Experimental results

composition	Young's modulus (measured) [GPa]
ZrO2 (ceramic, tetragonal, Y2O3-stabilised (Y-TZP))	210
C ((111) face, diamond)	1210
Sn (298 K)	55
Zn (polycrystal, hcp)	101